Values from experiment

| compound | density [g/cm³], measured |
|---|---|
| CsFe(SO4)2(H2O)12 (alum) | 2.1 |
| AlNH4(SO4)2(H2O)12 (ammonium alum) | 1.6 |
| PaI3 (298 K) | 6.7 |
| K5NdLi2F10 (Pnma, orthorhombic) | 3.3 |
| NaNO3 (crystal at melting point, 581 K) | 2.1 |
| H6U(UO2SiO4)6(H2O)30 (P21/c, swamboite, measured specific gravity) | 4 |
| Al2O3 (rhombohedral) | 4 |
| Ti0.47V0.53 (β) | 5.3 |
| SrCo0.5Re0.5O3 (perovskite, from unit-cell volume) | 6.9 |
| Ag3AsO4 (cubic, 298 K) | 6.7 |
| KCl0.422Br0.578 (298 K) | 2.5 |
| CuFeS2 (chalcopyrite) | 4.2 |
| CuSe | 6 |
| UB4 (298 K) | 9.3 |
| Na2Ca8(SiO3)3Si2O7(OH)6(H2O)8 (jennite, calculated from X-ray cell) | 2.3 |
| KBr (673 K) | 2.6 |